Laboratory data

Measurements on KTa0.52Nb0.48O3 (at 514 nm, in the basal plane, 298 K) yield a refractive index of 2.31. By experiment, one obtains for SnO2 (at 589 nm, cassiterite) a refractive index of 2. Measurements on BaTiO3 (grown from carbonate or chloride melt, reported cubic at 20 C) yield a refractive index of 2.4. Measurements on Na5P3O10(H2O)6 (at 589 nm, middle principal value) yield a refractive index of 1.45. Measurements on NH4H2PO4 (at 2000 nm, in air, in the basal plane) yield a refractive index of 1.468. Measurements on Cs2SO4 (at 589 nm) yield a refractive index of 1.564. By experiment, one obtains for MgF2 (at 500 nm) a refractive index of 1.38. By experiment, one obtains for Zn3(AsO4)2(H2O)8 (C2/m, at 589 nm, koettigite, natural crystal, some Co and Ni for Zn, least principal value) a refractive index of 1.622. By experiment, one obtains for BaFe3(AsO4)2(OH)5 (R-3m, at 589 nm, dussertite, in the basal plane) a refractive index of 1.87. Measurements on CaMgSi2O6 (C2/c, at 589 nm, diopside, greatest principal value) yield a refractive index of 1.695. By experiment, one obtains for KMg3AlSi3O10F2 (at 589 nm, monoclinic fluorphlogopite, least principal value) a refractive index of 1.519. Measurements on Ca2B5SiO9(OH)5 (polycrystal, at 589 nm, howlite, aggregate mean index) yield a refractive index of 1.59.